Laboratory data

[measured] CuFe2S3 (cubanite, cubic, approximate, visible light): reflectance = 35 %
[measured] CuAuTe4 (at 640 nm, kostovite, R2, higher-reflectance polarisation): reflectance = 60.8 %
[measured] Al (film, at 10000 nm): reflectance = 98.4 %
[measured] Ga (at 436 nm): reflectance = 75.6 %
[measured] TlCu7Se4 (at 580 nm, crookesite, R1, natural mineral, polished section): reflectance = 31.7 %
[measured] Al (film, at 650 nm, fresh vacuum-deposited surface): reflectance = 90.3 %
[measured] Pd2Sn (Pnma, at 640 nm, paolovite, R1 polarisation, natural mineral): reflectance = 57.7 %
[measured] Li (at 413 nm, 300 K): reflectance = 79 %
[measured] Au (at 470 nm, native gold, fineness 1000): reflectance = 36.4 %
[measured] InP (at 248 nm): reflectance = 61 %
[measured] LiNbO3 (at 308 nm, mainly polished surfaces, 298 K): reflectance = 20 %
[measured] Ag5SbSe3.56S0.44 (P212121, at 420 nm, selenostephanite, R2 of anisotropic section): reflectance = 34.8 %
[measured] Au (at 589 nm, native gold): reflectance = 85.5 %
[measured] W (at 1650 nm, polished, near-normal 15 deg incidence, 298 K): reflectance = 78 %
[measured] WC (at 650 nm): reflectance = 43.6 %
[measured] Ag (film, at 1000 nm, evaporated): reflectance = 98.9 %
[measured] OsS2 (Pa-3, at 546 nm, erlichmanite (pyrite type), natural mineral): reflectance = 42.1 %
[measured] Cu5Se4 (at 400 nm, athabascaite, R1, minimum for polarised light): reflectance = 21.2 %
[measured] W (at 250 nm): reflectance = 51 %
[measured] Mn (at 548.6 nm): reflectance = 57.7 %
[measured] NiAs2 (at 546 nm, rammelsbergite, R2 vibration direction, polished section in air): reflectance = 60.9 %
[measured] Hg2Cl2 (at 33000 nm, residual-ray band): reflectance = 8.3 %
[measured] Rh (film, at 650 nm): reflectance = 79.7 %
[measured] Pb3Bi2S6 (at 622 nm, xilingolite, R1, lower of two polarised values): reflectance = 40.5 %
[measured] Na0.3CrS2(H2O) (at 640 nm, schöllhornite, R1, lower value of bireflectant section): reflectance = 15 %
[measured] AgPbSbS3 (P21/c, at 580 nm, freieslebenite, R1, lower reflectance of anisotropic section): reflectance = 36.2 %
[measured] Ag3AuSe2 (I4132, at 640 nm, fischesserite): reflectance = 34 %
[measured] Al (at 10000 nm, polished surface, 298 K): reflectance = 98.4 %
[measured] CuFe2S3 (cubanite, visible light): reflectance = 35 %
[measured] Ag5SbS4 (at 546 nm, stephanite, orthorhombic, R2, higher of two polarised values): reflectance = 30.4 %
[measured] Ti2O3 (at 589 nm, minimum over orientations, anisotropic): reflectance = 14.7 %
[measured] Ge (at 10600 nm, mainly polished surfaces, 298 K): reflectance = 36 %